CaF2 (polycrystal, cubic, polycrystal average from single-crystal data, 293 K) by measurement -> Poisson's ratio 0.29
Ni (isotropic aggregate, 293 K) by measurement -> Poisson's ratio 0.31
KAl2(AlSi3O10)(OH)2 (muscovite, 298 K) by measurement -> Poisson's ratio 0.24
Re (P63/mmc, hcp) by measurement -> Poisson's ratio 0.26
Zr by measurement -> Poisson's ratio 0.33
SnO2 (298 K) by measurement -> Poisson's ratio 0.29
U0.8Pu0.2N (Fm-3m, rock-salt) by measurement -> Poisson's ratio 0.28
Os (P63/mmc, hcp, annealed, 298 K) by measurement -> Poisson's ratio 0.25
KZnF3 (Pm-3m, cubic perovskite, Hill average of measured single-crystal elastic constants, 295 K) by measurement -> Poisson's ratio 0.29
Al6Si2O13 (mullite, 298 K) by measurement -> Poisson's ratio 0.24
W (single crystal or bulk) by measurement -> Poisson's ratio 0.28
Au (-S12/S11 from single-crystal compliances, along [100]) by measurement -> Poisson's ratio 0.46